[lab-measured] TiO2 (film, at 450 nm, substrate at 400 C): refractive index = 2.72
[lab-measured] NH4H2PO4 (at 404.656 nm, relative to air, along c, 298 K): refractive index = 1.4916
[lab-measured] K2SeO4 (at 589 nm, middle principal value): refractive index = 1.539
[lab-measured] CaSn(BO3)2 (R-3, at 589 nm, nordenskiöldine, in the basal plane): refractive index = 1.778